Laboratory data

As measured, BaH2 (distorted PbCl2 type) is found to have a density of 4.15 g/cm³.

As measured, PbTe (2N n-type doped material, single crystal value) is found to have a density of 8.25 g/cm³.

As measured, SiO is found to have a density of 2.1 g/cm³.

Cu0.706Zn0.294 (rolled) was studied experimentally, and its density equals 8.56 g/cm³.

Pr2(MoO4)3 (tetragonal) was studied experimentally, and its density equals 4.84 g/cm³.

CaC2 was studied experimentally, and its density equals 2.27 g/cm³.

CaU6O19(H2O)11 (becquerelite) was studied experimentally, and its density equals 5.2 g/cm³.

As measured, Cs2NaLaBr6 (elpasolite, approximate value, Ce-doped) is found to have a density of 3.9 g/cm³.

As measured, CoSO4(H2O)7 (P21/c, bieberite) is found to have a density of 1.948 g/cm³.

As measured, CaBe2(PO4)2 (Pmmm, hurlbutite) is found to have a density of 2.88 g/cm³.

Ca6Si3O11(OH)2 (dellaite) was studied experimentally, and its density equals 2.98 g/cm³.

As measured, K2Zn6Si4O15 is found to have a density of 3.68 g/cm³.

Ag2S (P21/c, acanthite, measured density) was studied experimentally, and its density equals 7.22 g/cm³.

PbFCl (P4/nmm, matlockite, calculated from X-ray cell) was studied experimentally, and its density equals 7.13 g/cm³.

Nb (bcc) was studied experimentally, and its density equals 8.58 g/cm³.

Gd2SiO5 (P21/c, monoclinic P21/c) was studied experimentally, and its density equals 6.7 g/cm³.

As measured, ReSi2 (Immm, orthorhombic, MoPt2 type) is found to have a density of 10.66 g/cm³.

As measured, Fe12Si (initial density of shock-wave samples) is found to have a density of 7.641 g/cm³.

As measured, PbNb2O6 is found to have a density of 6 g/cm³.

As measured, Cr2GaN (211 MAX phase, theoretical density from lattice parameters) is found to have a density of 6.82 g/cm³.

As measured, Ge (Fd-3m, diamond, 293 K) is found to have a density of 5.323 g/cm³.

As measured, As (amorphous, β (black)) is found to have a density of 4.7 g/cm³.

B4C (rhombohedral, printed as relative density) was studied experimentally, and its density equals 2.52 g/cm³.

N2 (solid) was studied experimentally, and its density equals 1.0265 g/cm³.